By experiment, one obtains for UO2 (polycrystal, cubic, isotropic average from single-crystal data, 293 K) a bulk modulus of 212 GPa.
Measurements on Si (Fd-3m, diamond, derived from single-crystal elastic constants, 298 K) yield a bulk modulus of 97.9 GPa.